Task: give the experimental result for Zr3N4 (I-43d, film, cubic Th3P4 type, 5 mN load, approximate value).
Answer: nanoindentation hardness 37 GPa

Task: give the experimental result for Si (film, 1.9e+20 carriers per cm³, phosphorus-doped polycrystalline PECVD film).
Answer: nanoindentation hardness 18 GPa

Q: What nanoindentation hardness has been measured for Al2.5CoCrCuFeNi (film, bcc, magnetron sputtered coating)?
A: 15 GPa.

Task: give the experimental result for C (amorphous, film, tetrahedral amorphous (ta-C), sp3-rich monolayered film, 320 nm thick, on Si).
Answer: nanoindentation hardness 38 GPa

Task: give the experimental result for CrN (film, commercial PVD tool coating).
Answer: nanoindentation hardness 18 GPa

Q: What nanoindentation hardness has been measured for Zr0.5Hf0.5CoSn0.01Sb0.99 (polycrystal, half-Heusler)?
A: 8.8 GPa.

Task: give the experimental result for CrN (film, B1 cubic).
Answer: nanoindentation hardness 25 GPa

Q: What nanoindentation hardness has been measured for GaAs (F-43m, zincblende, approximate average contact pressure after onset of plastic deformation)?
A: 8 GPa.

Task: give the experimental result for Ti2AlN (film, magnetron sputtered, indentation depth up to 100 nm).
Answer: nanoindentation hardness 26 GPa

Q: What nanoindentation hardness has been measured for Bi2Se3 (film, Se-deficient, Bi-rich film on InP(111), from Bi2Se3 target, along c)?
A: 5.4 GPa.

Task: give the experimental result for Au (film, (100) face, 429 nm single-crystal film on NaCl, depth 10% of thickness).
Answer: nanoindentation hardness 1.8 GPa

Task: give the experimental result for Si ((111) face, 100 uN load, about 7 nm indentation depth).
Answer: nanoindentation hardness 12 GPa

Task: give the experimental result for Bi2Te3 (film, deposited at 250 C, crystallite size 40 nm).
Answer: nanoindentation hardness 4 GPa

Q: What nanoindentation hardness has been measured for Bi2Te2.7Se0.3 (polycrystal)?
A: 1.2 GPa.

Task: give the experimental result for C0.74N0.26 (amorphous, film, sputtered at 30% N2/Ar, low density 1.2 g/cm3).
Answer: nanoindentation hardness 12 GPa

Task: give the experimental result for HfO2 (film, ALD film on Si grown at 300 °C, at about 10 nm displacement, possibly lowered by surface roughness, 298 K).
Answer: nanoindentation hardness 10 GPa

Q: What nanoindentation hardness has been measured for SiC (film)?
A: 24 GPa.

Q: What nanoindentation hardness has been measured for Si ((111) face, undoped by implantation, 7 nm indentation depth, 100 uN load)?
A: 12 GPa.

Q: What nanoindentation hardness has been measured for SiO2 (amorphous, fused silica)?
A: 9.5 GPa.

Q: What nanoindentation hardness has been measured for W (polycrystal, unimplanted, 200-300 nm depth)?
A: 5.9 GPa.

Task: give the experimental result for Al8.8Cr8.8Mo8.8Ni8.8Ti8.8N56 (Fm-3m, film, NaCl type fcc).
Answer: nanoindentation hardness 16 GPa

Task: give the experimental result for CoCrFeNiAl0.3Cu0.7Si0.1B0.6 (film, fcc, laser clad coating).
Answer: nanoindentation hardness 4.9 GPa

Q: What nanoindentation hardness has been measured for Y2O3 (film, about 500 nm film on ZnS, deposited at -80 V bias)?
A: 7.5 GPa.

Q: What nanoindentation hardness has been measured for Si (film, undoped polysilicon, polished, 20 nm indentation depth, 298 K)?
A: 12 GPa.